Experimental results

formula & method & density [g/cm³] \\
\hline
Au (native metal) & experiment & 19.3 \\
B & experiment & 2.465 \\
Ni (approximate value) & experiment & 8.9 \\
Ca3Al2(SiO4)3 (Ia-3d, grossular, natural gem mineral) & experiment & 3.61 \\